Measured properties

formula, source, unit cell
"Np (powder, α, orthorhombic, Pmcn setting, 298 K)", measured, c = 6.663 Å
Ca4Al2Fe2O10 (brownmillerite), measured, a = 5.58 Å
"Tl (Im-3m, β, bcc, 535 K)", measured, a = 3.874 Å
"Sr0.92Nd0.08CuO2 (film, tetragonal infinite layer, epitaxial on (100) SrTiO3, along c)", measured, c = 3.34 Å
"Y3Si5 (GdSi2 type, orthorhombic)", measured, "a = 4.06 Å, b = 3.967 Å, c = 13.39 Å"
"BaCa2Al6Si9O30(H2O)2 (armenite, natural crystal)", measured, "a = 13.874 Å, b = 18.661 Å, c = 10.697 Å"
CsPaF6 (orthorhombic), measured, "a = 6.14 Å, b = 12.56 Å, c = 8.06 Å"
MgY6Si2S14 (hexagonal), measured, a = 9.84 Å
"NdB4 (P4/mbm, UB4 type)", measured, "a = 7.219 Å, c = 4.102 Å"
"Ag2Se (α, cubic, high-temperature modification)", measured, a = 4.983 Å
"GeBi4Te7 (P-3m1, GeSb4Te7 type, trigonal)", measured, c = 23.925 Å
LiZnNbO4 (tetragonally distorted spinel), measured, a = 6.098 Å
Os (hexagonal), measured, "a = 2.73 Å, c = 4.32 Å"
W5Si3 (tetragonal), measured, a = 9.56 Å
"Zr3.5V2.5N (Fd-3m, eta (filled Ti2Ni type))", measured, a = 12.15 Å
Mn0.3NbS2, measured, c = 12.57 Å
"BN (P63/mmc, hexagonal (h-BN))", measured, "a = 2.506 Å, c = 6.67 Å"
Ag0.81Nd3SiS7 (hexagonal), measured, "a = 10.192 Å, c = 5.702 Å"
Tl2S (carlinite), measured, "a = 12.12 Å, c = 18.175 Å"
"VC (Fm-3m, B1)", measured, a = 4.172 Å
MnFe2O4 (quenched from 1400 C), measured, a = 8.517 Å
"LiScS2 (R-3m, α-NaFeO2 type)", measured, "a = 3.687 Å, c = 18.318 Å"
BaZrO3 (cubic perovskite), measured, a = 4.2 Å
"Ni4.5Fe4.5S8 (Fm-3m, pentlandite, Ni:Fe approximately 1:1)", measured, a = 10.04 Å
"K2Hg3Sn2S8 (α, orthorhombic)", measured, a = 19.563 Å
"ZnO (P63mc, wurtzite, 300 K)", measured, "a = 3.247 Å, c = 5.207 Å"
"TiAu4 (I4/m, NiMo4 type)", measured, a = 6.459 Å
MnP (B31), measured, "a = 5.91 Å, b = 5.27 Å, c = 3.17 Å"
"BaMnO2.91 (P63/mmc, 10H)", measured, "a = 5.655 Å, c = 23.194 Å"
"NdPt4Ge12 (Im-3, filled skutterudite)", measured, a = 8.607 Å
"MgSb2O6 (P42/mnm, byströmite, tapiolite type)", measured, "a = 4.68 Å, c = 9.21 Å"
Al2Si2O5(OH)4 (kaolinite), measured, "a = 5.14 Å, b = 8.93 Å, c = 7.37 Å"